Reported measurements

composition & method & thermal conductivity [W/(cm K)] \\
\hline
ZnO (ceramic, sintered, density 5.28 g/cm3, second run, 364.5 K) & experiment & 0.257 \\
CoSb3 (1.2e+20 carriers per cm³, skutterudite, Ni-doped, n-type, 298 K) & experiment & 0.043 \\
Au (900 K) & experiment & 2.85 \\
GaP (300 K) & experiment & 1 \\
TiO2 (P42/mnm, rutile, along c, 98 K) & experiment & 0.205 \\
SiC (ceramic, hot pressed with aluminum densification aid, 373 K) & experiment & 0.78 \\
NiTi (austenite, typical value for wire) & experiment & 0.28 \\
BeAl2O4 (Pnma, olivine) & experiment & 0.23 \\